Laboratory data

composition & method & core-level binding energy [eV] \\
\hline
CsAlSi2O6 (pollucite, 2p, natural mineral, for Si) & experiment & 102.8 \\
Sr (N1 (4s), for Sr) & experiment & 38 \\
BaTiO3 (ceramic, 3d5/2, for Ba) & experiment & 779.4 \\
Cu (2p3/2, spectrometer calibration value, for Cu) & experiment & 932.2 \\
Cu3AsS4 (Pmn21, enargite, S 2p1/2, natural mineral surface, for S) & experiment & 163.1 \\
Se (3d3/2, relative to valence band top, for Se) & experiment & 55.5 \\
Ni(OH)2 (Ni 2p3/2, for Ni) & experiment & 856 \\
Re (4d3/2, for Re) & experiment & 273.9 \\
Pt (4p1/2, for Pt) & experiment & 609.1 \\
LiF (1s, relative to vacuum level, for Li) & experiment & 59.9 \\
Au (4d5/2 (N5), for Au) & experiment & 333.9 \\
NaCl (2s, for Cl) & experiment & 275 \\
FePO4 (film, P 2p3/2, electrodeposited thin layer on CaFeOx, for P) & experiment & 133.7 \\
Cs (3s1/2, for Cs) & experiment & 1217 \\
Sc (2s, relative to vacuum level (work function added), for Sc) & experiment & 501.5 \\
W (4f7/2, for W) & experiment & 31.2 \\
SiO2 (O 1s, silica in rice husk ash, approximate, for O) & experiment & 532.5 \\
Fe (2p, in transfer film on steel, for Fe) & experiment & 707 \\
LaTi0.8Cu0.2O3 (perovskite, O 1s, spent catalyst after H2 reduction and CO hydrogenation, for O) & experiment & 529.2 \\
C (amorphous, film, 1s, for C) & experiment & 285.3 \\
NaNO3 (N 1s, for N) & experiment & 407 \\
FeS (standard reference value, for S) & experiment & 161.6 \\
Ho (4d5/2, multiplet-split, for Ho) & experiment & 160 \\
MoS2 (Mo 3d5/2, for Mo) & experiment & 228.9 \\
Ta2O5 (O 1s, average of database entries, for O) & experiment & 530.3 \\
Ho (4p1/2, for Ho) & experiment & 345.5 \\
CuInSe2 (I-42d, chalcopyrite, 4d5/2, relative to valence band maximum, for In, 298 K) & experiment & 17.2 \\
Au (4f7/2, used as calibration reference, for Au) & experiment & 83.8 \\
Ga2S3 (S 2p, C 1s = 285 eV reference, for S) & experiment & 162.4 \\
BaMnO3 (powder, 2H hexagonal perovskite, Mn 2p3/2, Mn(IV) component; minor secondary phases present, for Mn) & experiment & 642.3 \\
CsI (5s, for I) & experiment & 16.1 \\
Sb (3s, for Sb) & experiment & 946 \\